Measured properties

formula, source, bond length [Å]
"Bi2S3 (Pnma, bismuthinite, shortest, for Bi-S)", experimental, 2.6
ReO3 (for Re-O), experimental, 1.9
"SiO2 (high quartz (β), for Si-O, 848 K)", experimental, 1.6
"ZrC (NaCl type, for Zr-C)", experimental, 2.3
"BaS4(H2O)1 (terminal bond of S4 ion, for S-S)", experimental, 2
"Cu(NO3)2(H2O)2.5 (C2/c, for Cu-O)", experimental, 2
"C (graphite, within layer, for C-C, in the basal plane)", experimental, 1.4
"Ca(UO2)(UO2H)(SiO4)(SiO3OH)(H2O)4 (β-uranophane, shortest uranyl bond, second of two U sites, for U-O)", experimental, 1.8